Measured properties

According to lab measurements, Ni (at dilute implanted Tm impurity, non-substitutional site, extrapolated to 0 K, for Tm) has a hyperfine field of 627 T.
In the laboratory, Gd2Co14B (4e site, for Co, 4.2 K) shows a hyperfine field of 9.91 T.
In the laboratory, FeOOH (akaganeite, first of three components, for Fe, 77 K) shows a hyperfine field of 47.3 T.
According to lab measurements, Y3Fe5O12 (Ia-3d, polycrystal, garnet, tetrahedral d site, for Fe, 300 K) has a hyperfine field of 39 T.
According to lab measurements, Y2Co14B (4e site, for Co, 4.2 K) has a hyperfine field of 10.66 T.
In the laboratory, Fe78Pd2B20 (amorphous, mean of distribution, metallic glass, for Fe, 298 K) shows a hyperfine field of 26.4 T.
In the laboratory, Fe0.55Mn0.35Al0.10 (powder, fcc, mean of field distribution, disordered quenched alloy, nominal composition, for Fe, 298 K) shows a hyperfine field of 2.054 T.
According to lab measurements, Gd2Fe14B (4c site, for Fe, 298 K) has a hyperfine field of 28.6 T.
In the laboratory, Fe2.91Sn0.09O4 (powder, spinel, octahedral B1 site, 55 nm particles, for Fe, 78 K) shows a hyperfine field of 48.3 T.
In the laboratory, Gd2Fe14C (16k2 site, for Fe, 4.2 K) shows a hyperfine field of 35.3 T.
According to lab measurements, FeCl3 (saturation value at 0 K, for Fe, 0 K) has a hyperfine field of 48.7 T.
According to lab measurements, Ni0.4Cu0.2Zn0.4Fe2O4 (Fd-3m, powder, spinel, B (octahedral) site, calcined at 950 C, for Fe, 298 K) has a hyperfine field of 40.73 T.
In the laboratory, Pr2Fe14B (4c site, for Fe, 298 K) shows a hyperfine field of 25.5 T.
According to lab measurements, YBa2(Cu0.99Fe0.01)3O6.02 (Cu(1) site, transferred from Cu(2), for Cu, 4.2 K) has a hyperfine field of 0.2 T.
In the laboratory, Fe (film, first atomic layer at W(110) interface, 21-layer film, prepared at 300 K, for Fe) shows a hyperfine field of 20.9 T.
According to lab measurements, FeOOH (lepidocrocite, for Fe, 4.2 K) has a hyperfine field of 45.5 T.
According to lab measurements, Fe2O3 (hematite, corrosion deposit, for Fe, 298 K) has a hyperfine field of 51.33 T.
According to lab measurements, Pd2MnSb (Fm-3m, polycrystal, L2_1, dilute 111Cd probe at Sb site, for Cd, 20 K) has a hyperfine field of 23.8 T.
According to lab measurements, Dy2Fe23B3 (48e2 site, sample listed as amorphous, for Fe, 298 K) has a hyperfine field of 25.2 T.
In the laboratory, FeO(OH) (powder, goethite, mineral phase in soil sample, for Fe, 77 K) shows a hyperfine field of 49.4 T.
In the laboratory, Gd2Fe14C (4c site, for Fe, 4.2 K) shows a hyperfine field of 27.9 T.
According to lab measurements, Fe (at dilute Y impurity in Fe host; field sign negative, for Y) has a hyperfine field of 28.6 T.
According to lab measurements, Fe3O4 (dilute 99Ru impurity, octahedral B site, for Ru, 10 K) has a hyperfine field of 16 T.
According to lab measurements, Fe (dilute I impurity implanted in Fe, high-field substitutional site, for I) has a hyperfine field of 113 T.